Laboratory data

NaCl by measurement -> elastic constant C11 48.3 GPa
Na (78 K) by measurement -> elastic constant C11 8.21 GPa
BeO (P63mc, bromellite) by measurement -> elastic constant C11 461 GPa
KCN (Fm-3m, NaCl structure) by measurement -> elastic constant C11 19.36 GPa
Nb0.484Mo0.516 (Im-3m, bcc, 300 K) by measurement -> elastic constant C11 363.6 GPa
Zn by measurement -> elastic constant C11 177 GPa
KBr (373 K) by measurement -> elastic constant C11 32.24 GPa
SiO2 (amorphous, fused quartz) by measurement -> elastic constant C11 78.5 GPa
TlBr (700 K) by measurement -> elastic constant C11 26.9 GPa
TlBr (cubic, 90 K) by measurement -> elastic constant C11 43.14 GPa
ZnO (P63mc, zincite, constant electric field, 298 K) by measurement -> elastic constant C11 207 GPa
NH4H2PO4 (tetragonal paraelectric, 293 K) by measurement -> elastic constant C11 67.6 GPa
MgF2 (P42/mnm, sellaite) by measurement -> elastic constant C11 140.2 GPa
Pd (220 K) by measurement -> elastic constant C11 226.51 GPa
GaAs (F-43m, zincblende, recommended value, 300 K) by measurement -> elastic constant C11 119 GPa
CaF2 (fluorite, 298 K) by measurement -> elastic constant C11 164 GPa
LiF (298 K) by measurement -> elastic constant C11 119 GPa
LiNbO3 (constant electric field) by measurement -> elastic constant C11 201.25 GPa
InSb (300 K) by measurement -> elastic constant C11 66.69 GPa
ZnS (hexagonal (6mm)) by measurement -> elastic constant C11 120.4 GPa
CoO (Fm-3m, NaCl structure) by measurement -> elastic constant C11 256 GPa
AgBr (298 K) by measurement -> elastic constant C11 56 GPa
ZnS (cubic, 93 K) by measurement -> elastic constant C11 105.5 GPa
Ge (cubic) by measurement -> elastic constant C11 128 GPa
Au (75 K) by measurement -> elastic constant C11 200.3 GPa
Mg1.89Si0.97H0.33O4 (Fd-3m, hydrous ringwoodite (γ), hydrous, 2.2 wt% H2O) by measurement -> elastic constant C11 281 GPa
Si (4 K) by measurement -> elastic constant C11 167.72 GPa
SiO2 (quartz, rotated AT-cut plate axes, not standard crystal axes) by measurement -> elastic constant C11 86.74 GPa
CdSe (hexagonal, 298 K) by measurement -> elastic constant C11 74.6 GPa
TiN (film, cubic, epitaxial single-crystal film on MgO(001), 1.2 um thick) by measurement -> elastic constant C11 608 GPa
SrF2 (Fm-3m, fluorite, 77 K) by measurement -> elastic constant C11 128.2 GPa
Cu0.9842Ga0.0158 by measurement -> elastic constant C11 164.9 GPa